Laboratory data

Li3Sb (Fm-3m, β) | experimental | band gap 1.25 eV
CuGaSe2 (chalcopyrite) | experimental | band gap 1.66 eV
K4Nb6O17 ((100) layered perovskite) | experimental | band gap 3.3 eV
SbSI (powder, indirect forbidden, powdered single crystals, diffuse reflectance) | experimental | band gap 1.79 eV